NdPt4Ge12 (Im-3, filled skutterudite) | lab-measured | magnetic order antiferromagnetic